Values from experiment

Ni (polycrystal, soft) | measured | transverse speed of sound 2930 m/s
La (P63/mmc, α) | measured | transverse speed of sound 1540 m/s
Ba8Ga16Ge30 (clathrate, 298 K) | measured | transverse speed of sound 2690 m/s
BaSnO3 (ceramic, cubic) | measured | transverse speed of sound 3814 m/s
Pb (293 K) | measured | transverse speed of sound 700 m/s
Ce (γ) | measured | transverse speed of sound 1230 m/s
LiNbO3 (along 163° rotated Y) | measured | transverse speed of sound 4480 m/s
Ag (isotropic, derived from tabulated elastic moduli) | measured | transverse speed of sound 1698 m/s
In (I4/mmm, A6 (tetragonal)) | measured | transverse speed of sound 710 m/s
(Pb(In0.5Nb0.5)O3)0.27(Pb(Mg0.3333Nb0.6667)O3)0.40(PbTiO3)0.33 ([001]c-poled, c66E mode, along [100]) | measured | transverse speed of sound 2750 m/s
SiO2 (quartz, slow shear mode C, polarised along X, AT cut (Y cut rotated 35°15'), along normal to AT cut) | measured | transverse speed of sound 3320 m/s
Al | measured | transverse speed of sound 3050 m/s